Reported measurements

When Ho (hexagonal close-packed) is measured, the Vickers hardness is 42 kgf/mm².

When Rh (99.6% pure, vacuum annealed at 1600 C, 473 K) is measured, the Vickers hardness is 121 kgf/mm².

Researchers measured Ru (polycrystal, 99.9% pure, annealed at 1500 C) and found that its Vickers hardness is 350 kgf/mm².

When SiO2 (quartz, mean for loads of 385 g and above, grains in granite, 2 um polish) is measured, the Vickers hardness is 1027 kgf/mm².

When Hf (HV 10) is measured, the Vickers hardness is 228 kgf/mm².

When AlN (P63mc, wurtzite) is measured, the Vickers hardness is 1200 kgf/mm².

When Ag (fcc, annealed) is measured, the Vickers hardness is 24 kgf/mm².

When B4C is measured, the Vickers hardness is 3340 kgf/mm².

When Pt (99.9% Pt, 773 K) is measured, the Vickers hardness is 50 kgf/mm².

When Mo2C (cph (L'_3), 100 g load) is measured, the Vickers hardness is 1800 kgf/mm².

When CuFe2S3 (cubanite) is measured, the Vickers hardness is 213 kgf/mm².

When Zr0.92Dy0.08O1.96 (polycrystal, tetragonal, arc-melted, 50 g load, nominal composition) is measured, the Vickers hardness is 1650 kgf/mm².

Researchers measured Ni34Cr24Mo24C18 (amorphous, 298 K) and found that its Vickers hardness is 1060 kgf/mm².

When Al2O3 (R-3c, ceramic, α, >99.8% alumina, grain size 3-6 um) is measured, the Vickers hardness is 2300 kgf/mm².

Researchers measured V3N (hexagonal, microhardness, approximate) and found that its Vickers hardness is 1900 kgf/mm².

When Ir (polycrystal, 99.93% pure, vacuum annealed 1.5 h at 2000 C, 873 K) is measured, the Vickers hardness is 129 kgf/mm².